Values from experiment

## Mg0.235Zn0.79Fe0.075Al1.90O4 (Fd-3m, spinel)
Lab-measured results
unit cell: a = 8.099 Å

## Sr10(SiO4)(PO4)4(SO4)F2 (hexagonal)
Lab-measured results
unit cell: a = 9.744 Å, c = 7.305 Å